Laboratory data

When NaCl(NH3)5 is measured, the formation enthalpy is -192.3 kcal/mol.
Researchers measured MnP (298 K) and found that its formation enthalpy is -27 kcal/mol.
When Cr2N (hexagonal close-packed, N superlattice, 298 K) is measured, the formation enthalpy is -31 kcal/mol.
Researchers measured KI and found that its formation enthalpy is -80.13 kcal/mol.
When Co(OH)2 (298 K) is measured, the formation enthalpy is -129.3 kcal/mol.
Researchers measured Sr2Al2SiO7 (298 K) and found that its formation enthalpy is -941.83 kcal/mol.
Researchers measured PbCl2 (298 K) and found that its formation enthalpy is -85.85 kcal/mol.
Researchers measured Pt(OH)2 (298 K) and found that its formation enthalpy is -87.2 kcal/mol.
Researchers measured RhHg5 and found that its formation enthalpy is -25.8 kcal/mol.
When CaHPO4(H2O)2 (298 K) is measured, the formation enthalpy is -571.7 kcal/mol.
When La2S3 (298 K) is measured, the formation enthalpy is -289 kcal/mol.
Researchers measured UO3 (298 K) and found that its formation enthalpy is -291 kcal/mol.